Experimental results

Q: What core-level binding energy has been measured for ZrO2 (film, 1s, surface oxide on Zr-C coating with 63 at.% C, for O, 298 K)?
A: 531 eV.

Q: What core-level binding energy has been measured for Ba0.9La0.1Mn0.7Cu0.3O3 (O 1s, lattice oxygen component, nominal composition, for O)?
A: 528.9 eV.

Task: give the experimental result for Co(OH)2 (Co 3p (1/2, 3/2 unresolved), for Co).
Answer: core-level binding energy 60.6 eV

Task: give the experimental result for Ni (film, 2p1/2, before oxygen radical treatment, for Ni).
Answer: core-level binding energy 870.3 eV

Task: give the experimental result for Cu3Mo2O9 (2p3/2, for Cu).
Answer: core-level binding energy 934.1 eV

Task: give the experimental result for Au (4f7/2, for Au).
Answer: core-level binding energy 84.07 eV

Task: give the experimental result for Cu (2p3/2, for Cu).
Answer: core-level binding energy 932.1 eV

Task: give the experimental result for Ru (3s1/2, for Ru).
Answer: core-level binding energy 585 eV

Task: give the experimental result for Ge (3d, unresolved doublet, for Ge).
Answer: core-level binding energy 29 eV

Q: What core-level binding energy has been measured for Ag (3d5/2, for Ag)?
A: 368.2 eV.

Task: give the experimental result for Sb2O5 (Sb 3d5/2, surface oxide on Ge-Sb-Te-based film, for Sb).
Answer: core-level binding energy 530.4 eV

Q: What core-level binding energy has been measured for Sm2SrAl2O7 (powder, 3d5/2, for Sr)?
A: 134.06 eV.

Task: give the experimental result for Li2O (O 1s, for O).
Answer: core-level binding energy 528.3 eV

Q: What core-level binding energy has been measured for NiO (film, 2p3/2, for Ni)?
A: 854.7 eV.

Task: give the experimental result for H8ThMo12O42 (1s, C 1s = 285 eV reference, hydration state undefined in vacuum, for O).
Answer: core-level binding energy 531.3 eV

Task: give the experimental result for ZrO2 (amorphous, film, Zr 3d, for Zr).
Answer: core-level binding energy 182.4 eV

Q: What core-level binding energy has been measured for Bi2MoO6 (3d5/2, Mo6+, for Mo)?
A: 232.2 eV.

Q: What core-level binding energy has been measured for Sb (3p1/2, relative to valence band top, for Sb)?
A: 812.6 eV.

Q: What core-level binding energy has been measured for Na (K, for Na)?
A: 1072 eV.

Q: What core-level binding energy has been measured for Co (film, 2p1/2, Co layer at MgO/Co interface, C 1s at 284.6 eV, for Co)?
A: 793.3 eV.

Q: What core-level binding energy has been measured for LiMn2O4 (2p3/2, first of three components, for Mn)?
A: 641 eV.

Q: What core-level binding energy has been measured for Tb (4d, for Tb)?
A: 146 eV.

Q: What core-level binding energy has been measured for SrCO3 (O 1s, for O)?
A: 531.5 eV.

Q: What core-level binding energy has been measured for U (4f5/2, for U)?
A: 388.2 eV.